[experimental] Er (P63/mmc, hcp, approximate): Curie temperature = 20 K
[experimental] Mn44Ti4Ni42Sn10 (Fm-3m, polycrystal, L2_1 austenite, austenitic phase, in 1 kOe field): Curie temperature = 235 K